Measured properties

| formula | Young's modulus [GPa], measured |
|---|---|
| Li1.3Al0.3Ti1.7(PO4)3 | 115 |
| CdTe (polycrystal, hot-pressed Irtran, 298 K) | 36.5 |
| NiTi (austenite) | 90 |
| W (fibre, 298 K) | 405 |
| La0.18Y1.82O3 (ceramic, cubic) | 166.5 |
| Ge (along [100], 300 K) | 102.5 |
| Al2O3 (ceramic) | 343.4 |
| BaTiO3 (polycrystal, tetragonal, isotropic average from single-crystal data, 293 K) | 178 |
| Y2Si2O7 (γ) | 155 |
| ZrC (298 K) | 400 |
| Au (electroformed, improved deposition conditions) | 77 |
| In | 10.8 |
| BeO | 372.65 |
| Si3N4 (amorphous, film, stoichiometric LPCVD) | 270 |
| Si3N4 (discontinuous fibre, tensile, along fibre axis) | 276 |
| C (graphite, in the basal plane, 293 K) | 1000 |
| Si3N4 (ceramic, β) | 290 |
| Ba (Im-3m, BCC, 298 K) | 12.4 |
| PbZr0.52Ti0.48O3 (film, (001) textured, about 700 nm film on Pt/Ti/SiO2/Si, along [001]) | 151.5 |
| Fe (along [100]) | 130 |
| C (monolayer, graphene, free-standing, defect-free monolayer, in the basal plane) | 1000 |
| MgO (derived from single-crystal elastic compliances, along [100], 298 K) | 248.2 |
| Tl (low reliability, 293 K) | 7.9 |
| Al2SiO4F2 (topaz, along a) | 225.6 |
| Ti | 108.5 |
| Au (film, electroplated, 50 nm indentation depth) | 72 |
| Cd (along c) | 28.2 |
| Sb | 77.5 |
| Al2O3 (ceramic, low porosity, density 3.90 g/cm3) | 410 |
| Cu0.7Zn0.3 (polycrystal, brass, nominal 30% Zn, 293 K) | 101 |
| Al2O3 (bulk form, not whisker) | 390 |
| VC (2473 K) | 255 |